Q: What unit cell has been measured for Ag3AuTe2 (I4132, petzite (cubic), natural specimen, 298 K)?
A: a = 10.38 Å.

Q: What unit cell has been measured for HoCu2Si2 (I4/mmm, powder, ThCr2Si2 type, 300 K)?
A: a = 3.95 Å, c = 9.97 Å.

Q: What unit cell has been measured for Na3Ti(PO3)3N (P213, cubic)?
A: a = 9.52 Å.

Q: What unit cell has been measured for Zn3GaInS6 (hexagonal)?
A: a = 15.4 Å, c = 12.4 Å.

Q: What unit cell has been measured for HgSn15 (Af type, approximate composition)?
A: a = 3.2 Å, c = 2.98 Å.

Q: What unit cell has been measured for Ag2Se1.01 (powder, β, orthorhombic, nominal composition, as milled)?
A: a = 4.33 Å, b = 7.07 Å, c = 7.77 Å.

Task: give the experimental result for Fe0.45Mn0.50Al0.05 (Fm-3m, powder, fcc, disordered alloy, nearly constant across series).
Answer: unit cell a = 3.63 Å

Q: What unit cell has been measured for Cu3Au (Fm-3m, powder, disordered fcc, chemically disordered, quenched)?
A: a = 3.76 Å.

Q: What unit cell has been measured for Pd5Al4Ge (P213, B20)?
A: a = 4.86 Å.

Q: What unit cell has been measured for CsNiCl3 (P63/mmc, smaller two-molecule cell)?
A: a = 7.18 Å, c = 5.93 Å.

Task: give the experimental result for NaHoO2 (cubic, disordered NaCl type).
Answer: unit cell a = 4.77 Å

Task: give the experimental result for AmAs.
Answer: unit cell a = 5.88 Å

Q: What unit cell has been measured for Li3Al(BO3)2?
A: a = 4.88 Å, b = 6.19 Å, c = 7.91 Å.

Q: What unit cell has been measured for SmAlO3 (GdFeO3 type)?
A: a = 5.29 Å, b = 5.29 Å, c = 7.47 Å.

Task: give the experimental result for CaFeSi2O6 (hedenbergite (clinopyroxene)).
Answer: unit cell a = 9.85 Å, b = 9.02 Å, c = 5.25 Å

Q: What unit cell has been measured for TlSe (I4/mcm, tetragonal)?
A: a = 8.03 Å, c = 7.01 Å.

Task: give the experimental result for NaUF6 (R-3, LiSbF6 type, hexagonal axes).
Answer: unit cell a = 5.6 Å, c = 15.53 Å

Task: give the experimental result for Cd2.53Mg0.47(PO4)2 (β-Zn3(PO4)2 type).
Answer: unit cell a = 9.12 Å, b = 10.24 Å, c = 8.22 Å

Task: give the experimental result for CrSb (P63/mmc, NiAs type, Cr-rich, alloy with 45.7 at.% Sb).
Answer: unit cell a = 4.11 Å, c = 5.44 Å

Task: give the experimental result for RbCoCl3 (P63/mmc, hexagonal, CsNiCl3 type).
Answer: unit cell a = 7 Å, c = 6 Å

Task: give the experimental result for CuGaSe2.
Answer: unit cell a = 5.61 Å

Q: What unit cell has been measured for Th0.015Ta0.06W0.94O3 (tetragonal)?
A: a = 5.29 Å, c = 3.81 Å.

Q: What unit cell has been measured for HgAl2S4 (I-4, defect chalcopyrite, 298 K)?
A: a = 5.47 Å, c = 10.2 Å.

Q: What unit cell has been measured for (NH4)2BaFe(NO2)6 (J2_1 or related cubic structure)?
A: a = 10.52 Å.

Q: What unit cell has been measured for LiFePO4 (powder, olivine, Li:Fe 1.02, with Li3PO4 second phase)?
A: a = 10.32 Å, b = 6 Å, c = 4.69 Å.

Task: give the experimental result for Ba2HgUO6 (cubic ordered perovskite, cubic or slightly distorted cubic).
Answer: unit cell a = 8.83 Å

Task: give the experimental result for Ba0.5Sr1.5K0.4Na0.6Nb5O15 (ceramic, tetragonal tungsten bronze).
Answer: unit cell a = 12.41 Å, c = 3.93 Å

Q: What unit cell has been measured for CaMg0.52Fe0.48(CO3)2 (R-3, ankerite)?
A: a = 4.83 Å, c = 16.14 Å.

Q: What unit cell has been measured for Bi2TeS (P-3m1, ingodite)?
A: a = 4.25 Å, c = 23.07 Å.

Q: What unit cell has been measured for K2Cr2O7 (α, triclinic)?
A: a = 7.5 Å, b = 13.4 Å, c = 7.38 Å.

Q: What unit cell has been measured for Co2Mn2C (filled-up AuCu I type (tP5))?
A: a = 3.79 Å, c = 3.79 Å.

Task: give the experimental result for PuO (Fm-3m, NaCl type, 298 K).
Answer: unit cell a = 4.96 Å